Values from experiment

compound, source, density [g/cm³]
"CsH (Fm-3m, B1)", lab-measured, 3.4
"(UO2)3(OH)2(SeO3)2(H2O)5 (haynesite, measured specific gravity)", lab-measured, 4.1
"WC (ceramic, true specific gravity)", lab-measured, 15.5
"FeO(OH) (Pnma, goethite, from unit cell)", lab-measured, 4.294
CaI2 (Eu-doped scintillator), lab-measured, 3.96
PtI3 (C2/c), lab-measured, 7.414
"PdO (P42/mmc, tetragonal)", lab-measured, 8.22
Ti, lab-measured, 4.527
"(NH4)2CrO4 (monoclinic, 285 K)", lab-measured, 1.917
"Cu3AsS3 (I-43m, approximate)", lab-measured, 4.5
SmN (cubic), lab-measured, 8.5
"Pb9Ca5MnSi9O33 (P3, ganomalite)", lab-measured, 5.7
"Nb3Sb (Pm-3n, β-W)", lab-measured, 9.126
"CdAs2 (I4122, tetragonal)", lab-measured, 5.88
ZrB2 (hexagonal), lab-measured, 6.1
"Sb (trigonal, native mineral)", lab-measured, 6.7
"PbZnSiO4 (Pnma, larsenite, measured specific gravity)", lab-measured, 5.9
"PbTeO3 (tetragonal, calculated from X-ray cell)", lab-measured, 7.54
"W (cubic, 773 K)", lab-measured, 19.142
"B4C (R-3m, powder, X-ray density, 293 K)", lab-measured, 2.506
"Cs2NaInF6 (Fm-3m, K2NaCrF6 type, X-ray density)", lab-measured, 4.87
"CaSn(OH)6 (burtite, measured specific gravity)", lab-measured, 3.28
Mn2TiO4, lab-measured, 4.54
"CuI (F-43m, marshite, X-ray density from cell)", lab-measured, 5.71